composition & method & defect level below the conduction band [eV] \\
\hline
Si (acceptor, for oxygen-vacancy pair (A center)) & experiment & 0.17 \\
Ge (substitutional triple acceptor, (2-/3-) level, for Cu) & experiment & 0.26 \\
Si (donor (+/0), substitutional, for S) & experiment & 0.3 \\
Si (deep acceptor, for vacancy-oxygen complex (A center)) & experiment & 0.18 \\
Si (for Na) & experiment & 0.032 \\
CdTe (deep donor, Cd site, for Ge) & experiment & 0.95 \\
Si (donor, thermal ionisation energy, for Sb) & experiment & 0.039 \\
Si (donor (0/+), interstitial Ti, assignment aided by calculation, for TiH2 complex) & experiment & 0.56 \\
KI (thermal ionization energy of F' centre, from thermal lifetime, for F' centre (anion vacancy with two electrons)) & experiment & 0.47 \\
Si (donor, singly ionized S center, for S) & experiment & 0.61 \\
GaN (film, acceptor, neutron irradiated, N interstitial-related, for N interstitial) & experiment & 1 \\
InP (film, electron trap, DLTS activation energy, undoped n-type MOCVD layer, for Fe-related defect) & experiment & 0.78 \\